Measured properties

compound, source, heat of fusion [kJ/mol]
Ar (solid), measured, 1.12